{"formula": "ErBa2Cu3O7 (approximate, bulk)", "source": "lab-measured", "superconducting temperature [K]": 90}